Cadmium orthogermanate has a band gap of 3.15 eV. What is the band gap of Cs2ZnGe3S8? It is around 3.32 eV.